Measured properties

In the laboratory, ZrB2 (P6/mmm, AlB2 type) shows a bulk modulus of 215 GPa.
According to lab measurements, YbFe4P12 (Im-3, filled skutterudite) has a bulk modulus of 167 GPa.
According to lab measurements, RbCl (Fm-3m, rock salt, adiabatic, 295 K) has a bulk modulus of 16.2 GPa.
In the laboratory, Tm (hcp) shows a bulk modulus of 46.2 GPa.
In the laboratory, Cl2 (solid, pressure derivative assumed 5.2) shows a bulk modulus of 11.7 GPa.
According to lab measurements, Zn (isothermal, 600 K) has a bulk modulus of 50.7 GPa.
In the laboratory, Ta (from single-crystal elastic constants, 300 K) shows a bulk modulus of 196.1 GPa.
According to lab measurements, InP (F-43m, zincblende) has a bulk modulus of 71 GPa.
In the laboratory, N (solid) shows a bulk modulus of 2.8 GPa.
In the laboratory, GaN (P63mc, wurtzite, adiabatic, from the measured elastic constants, 300 K) shows a bulk modulus of 210 GPa.
According to lab measurements, MnO has a bulk modulus of 155.3 GPa.
According to lab measurements, Fe (Im-3m, bcc, adiabatic, 300 K) has a bulk modulus of 169 GPa.
In the laboratory, RbCdF3 (adiabatic) shows a bulk modulus of 61.4 GPa.
According to lab measurements, SrF2 has a bulk modulus of 69 GPa.
In the laboratory, C (polycrystal, cubic, polycrystal average from single-crystal data, 293 K) shows a bulk modulus of 417 GPa.
According to lab measurements, Yb4Bi3 (I-43d, polycrystal, anti-Th3P4, 298 K) has a bulk modulus of 32 GPa.
In the laboratory, Ta (Im-3m, bcc, isothermal, Birch-Murnaghan fit) shows a bulk modulus of 194 GPa.
According to lab measurements, NaClO3 (from single-crystal elastic constants, 298 K) has a bulk modulus of 25.9 GPa.
In the laboratory, Fe (Im-3m, α (bcc), isothermal) shows a bulk modulus of 162.5 GPa.
According to lab measurements, CsI has a bulk modulus of 12.7 GPa.
According to lab measurements, InAs (F-43m, zincblende) has a bulk modulus of 57.9 GPa.
According to lab measurements, SiO2 (polycrystal, trigonal, isotropic average from single-crystal data, 293 K) has a bulk modulus of 38 GPa.
In the laboratory, Al (polycrystal, commercial-purity foil, above 99%) shows a bulk modulus of 71.9 GPa.
In the laboratory, Fe2SiO4 (Fd-3m, spinel) shows a bulk modulus of 196 GPa.
In the laboratory, CaSiO3 (perovskite, extrapolated to zero pressure (unquenchable phase), K0' fixed at 4, 298 K) shows a bulk modulus of 246 GPa.
In the laboratory, Mg2SiO4 (gamma, adiabatic) shows a bulk modulus of 184 GPa.
According to lab measurements, ZrSiO4 (I41/amd, zircon) has a bulk modulus of 225 GPa.
According to lab measurements, La2CuO4 (from the measured stiffnesses, 297 K) has a bulk modulus of 113 GPa.
According to lab measurements, SiO2 (P42/mnm, stishovite, isothermal) has a bulk modulus of 287 GPa.
According to lab measurements, Fe has a bulk modulus of 161 GPa.
In the laboratory, KF (8-coordinate, high-pressure phase) shows a bulk modulus of 37 GPa.
In the laboratory, Fe (bcc) shows a bulk modulus of 169.8 GPa.